Reported measurements

composition	density (lab-measured) [g/cm³]
Ca3(PO4)2 (R3c, β)	3.08
Se (amorphous, amorphous red)	4.26
Cs2TeCl6	3.5
BaCl2 (printed as specific gravity, 297 K)	3.86